{"formula": "Fe (Im-3m, α, bcc, paramagnetic range, for Co)", "source": "experimental", "diffusion prefactor D0 [cm²/s]": 6.38}
{"formula": "Ta (0-1.13 at% O, for O, 973 to 1673 K)", "source": "experimental", "diffusion prefactor D0 [cm²/s]": 0.015}
{"formula": "Fe (Im-3m, α, ferromagnetic range, for Fe, 973 to 1023 K)", "source": "experimental", "diffusion prefactor D0 [cm²/s]": 2}
{"formula": "Si (for Sb)", "source": "experimental", "diffusion prefactor D0 [cm²/s]": 4}
{"formula": "Nb (dilute alpha-phase solution, for H)", "source": "experimental", "diffusion prefactor D0 [cm²/s]": 0.00054}
{"formula": "Ti (polycrystal, β, high-activation-energy term of two-exponential fit, for P, 1218 to 1873 K)", "source": "experimental", "diffusion prefactor D0 [cm²/s]": 5}
{"formula": "Tl (Im-3m, β, for Tl, 510 to 550 K)", "source": "experimental", "diffusion prefactor D0 [cm²/s]": 0.42}
{"formula": "RbF (for Kr, 570 to 1000 K)", "source": "experimental", "diffusion prefactor D0 [cm²/s]": 2.5}
{"formula": "GaAs (n+ Si-doped, hydrogen-implanted, post-implantation annealing, for H)", "source": "experimental", "diffusion prefactor D0 [cm²/s]": 1.54e-05}
{"formula": "Kr (solid, for Kr)", "source": "experimental", "diffusion prefactor D0 [cm²/s]": 9}
{"formula": "Fe (γ, for S, 1223 to 1625 K)", "source": "experimental", "diffusion prefactor D0 [cm²/s]": 7.5}
{"formula": "Cu0.834Sn0.166 (polycrystal, for Cu, 811 to 998 K)", "source": "experimental", "diffusion prefactor D0 [cm²/s]": 0.0083}
{"formula": "Ti (alpha, for P, in the basal plane, 973 to 1123 K)", "source": "experimental", "diffusion prefactor D0 [cm²/s]": 0.16}
{"formula": "NaCl (Fm-3m, NaCl type, for Cl, 793 to 1013 K)", "source": "experimental", "diffusion prefactor D0 [cm²/s]": 56}
{"formula": "CdSe (at minimum total pressure, for Se, 973 to 1273 K)", "source": "experimental", "diffusion prefactor D0 [cm²/s]": 0.022}
{"formula": "W (for W)", "source": "experimental", "diffusion prefactor D0 [cm²/s]": 43}